Values from experiment

| compound | superconducting temperature [K], lab-measured |
|---|---|
| Ta3Ir (Pm-3n, A15, highest reported, composition may deviate from 3:1) | 6.6 |
| Al (transition midpoint, zero field, long-annealed) | 1.1795 |
| Al5Nb14V5Zr41Ti35 (Im-3m, polycrystal, bcc, arc-melted, nominal composition) | 4.73 |
| TlBa2Ca4Cu5O13 (1245) | 114 |
| Ta34Nb33Hf8Zr14Ti11 (bcc, arc melted, nominal composition) | 7.8 |
| Ta0.335Nb0.335Hf0.11Zr0.11Ti0.11 (bcc) | 7.7 |
| Bi2Sr2CaCu2O8 (approximate, oxygen-deficient O8-delta) | 85 |
| Tl2Ba2Ca3Cu4O12 (Tl-2234, oxygen excess of unstated delta) | 114 |
| PrRu4Sb12 | 1.3 |
| Pd3Sn2 | 0.64 |
| Tc0.981Ru0.019 (hcp) | 7.5 |
| FeSe0.5Te0.5 | 15 |
| Nd1.85Ce0.15CuO4 (oxygen-deficient) | 22 |
| La1.3Sr0.7Ca0.5Y0.5Cu2O6 (I4/mmm, ceramic, 326 structure, tetragonal, zero resistance, nominal composition, O2-HIP annealed) | 20 |
| Tl2Ba2CuO6 (tetragonal, approximate, metal sites fully occupied) | 90 |
| Ta7Mo33W5Re35Ru20 (P42/mnm, σ) | 6.13 |
| K2AlC60 (fcc, nominal composition, KCl by-product present) | 14.5 |
| CeCoIn5 (ambient pressure) | 2.3 |
| PbSr2Y0.63Ca0.37Cu2O7 (film, onset, epitaxial film on SrTiO3 (100), oxygen content 7+delta) | 65 |
| Cu0.08TiSe2 (maximum of the doping dome) | 4.15 |
| MgB2 (film, highest of films grown by in-situ molecular beam epitaxy) | 36 |
| TlBa2Ca2Cu3O9 (Tl-1223, self-flux grown, nominal oxygen content) | 117 |
| La1.8Sr0.2CuO4 (ceramic, K2NiF4 type, resistive midpoint, oxygen content not fixed) | 35.9 |
| HgBa2Ca2Cu3O8 (oxygen excess delta, unspecified; approximate) | 111 |
| Mo0.16Ti0.84 | 4.25 |
| YBa2Cu3O7 (polycrystal, average of several reports) | 89 |
| InPd (B2) | 0.7 |
| Pd2SnY (Fm-3m, D0_3 (BiF3 type)) | 4.92 |
| BSr2Ca4Cu5O13 (P4/mmm, maximum Tc) | 85 |
| Tl2Ba2CuO6 (polycrystal, 2201, excess oxygen, strongly affects value) | 87 |
| ZrTe3 (polycrystal, filamentary superconductivity) | 5.2 |
| TlBa2Ca2Cu3O9 (Tl-1223, optimally doped) | 133 |